{"formula": "WB (β, orthorhombic)", "source": "measured", "density [g/cm³]": 15.72}
{"formula": "MnS (Fm-3m, alabandite)", "source": "measured", "density [g/cm³]": 4}
{"formula": "LiAlSi2O6 (spodumene, natural mineral, specific gravity)", "source": "measured", "density [g/cm³]": 3.2}
{"formula": "C (graphite, X-ray density from interlayer spacing)", "source": "measured", "density [g/cm³]": 2.27}
{"formula": "La3Ta0.5Ga5.5O14 (langasite type, 298 K)", "source": "measured", "density [g/cm³]": 6.12}
{"formula": "ZrAl (Cmcm, X-ray density)", "source": "measured", "density [g/cm³]": 5.02}
{"formula": "Hg (solid, solid at melting point, 234.28 K)", "source": "measured", "density [g/cm³]": 14.193}
{"formula": "Ca6.4(H0.6Si2O7)2(OH)2 (P21/m, killalaite, X-ray density)", "source": "measured", "density [g/cm³]": 2.943}
{"formula": "Y3Fe0.5SnS7 (hexagonal, calculated from X-ray cell)", "source": "measured", "density [g/cm³]": 4.293}
{"formula": "C (graphite, given as specific gravity)", "source": "measured", "density [g/cm³]": 2.2}
{"formula": "HfC (cubic, 293 K)", "source": "measured", "density [g/cm³]": 12.3}
{"formula": "Rb6HgSe4 (hexagonal, directly measured density)", "source": "measured", "density [g/cm³]": 4.19}
{"formula": "Ag3SbS3 (pyrargyrite)", "source": "measured", "density [g/cm³]": 5.83}
{"formula": "Sr2ZnGe2OS6 (tetragonal, calculated from X-ray cell)", "source": "measured", "density [g/cm³]": 3.56}
{"formula": "K2Ca(SO4)2(H2O) (syngenite, 298 K)", "source": "measured", "density [g/cm³]": 2.57}
{"formula": "MnO2 (pyrolusite, given as specific gravity)", "source": "measured", "density [g/cm³]": 5.06}
{"formula": "MgO (Fm-3m, rock salt, X-ray density, 298 K)", "source": "measured", "density [g/cm³]": 3.584}
{"formula": "TlSbS2 (weissbergite)", "source": "measured", "density [g/cm³]": 6.1}
{"formula": "FeCl3(H2O)6 (C2/m, hydromolysite, calculated from cell)", "source": "measured", "density [g/cm³]": 1.844}
{"formula": "Sr2CdGe2OS6 (tetragonal, X-ray density)", "source": "measured", "density [g/cm³]": 3.715}
{"formula": "SrTeO3", "source": "measured", "density [g/cm³]": 4.82}
{"formula": "Cs2S2O8 (P21/c, monoclinic)", "source": "measured", "density [g/cm³]": 3.47}
{"formula": "Ce(SO4)2 (Pbca)", "source": "measured", "density [g/cm³]": 3.79}
{"formula": "BiI3 (298 K)", "source": "measured", "density [g/cm³]": 5.8}